{"formula": "AlAs (F-43m, zincblende)", "source": "measured", "spin-orbit splitting of the valence band [eV]": 0.29}
{"formula": "AgCl (Fm-3m, rocksalt)", "source": "measured", "spin-orbit splitting of the valence band [eV]": 0.14}
{"formula": "AgGaSe2 (I-42d, chalcopyrite, from observed A, B, C transitions via quasi-cubic model, 77 K)", "source": "measured", "spin-orbit splitting of the valence band [eV]": 0.31}
{"formula": "Ar (solid)", "source": "measured", "spin-orbit splitting of the valence band [eV]": 0.2}
{"formula": "RbBr", "source": "measured", "spin-orbit splitting of the valence band [eV]": 0.47}
{"formula": "ZnGeP2 (300 K)", "source": "measured", "spin-orbit splitting of the valence band [eV]": 0.075}
{"formula": "AlAs", "source": "measured", "spin-orbit splitting of the valence band [eV]": 0.3}
{"formula": "CuInS2 (I-42d, chalcopyrite, from interband transitions, quasi-cubic model)", "source": "measured", "spin-orbit splitting of the valence band [eV]": -0.02}
{"formula": "InSb", "source": "measured", "spin-orbit splitting of the valence band [eV]": 0.8}
{"formula": "RbI (77 K)", "source": "measured", "spin-orbit splitting of the valence band [eV]": 1.08}
{"formula": "Xe (Fm-3m, fcc)", "source": "measured", "spin-orbit splitting of the valence band [eV]": 1.3}
{"formula": "CuGaSe2 (I-42d, chalcopyrite, from observed A, B, C transitions via quasi-cubic model)", "source": "measured", "spin-orbit splitting of the valence band [eV]": 0.23}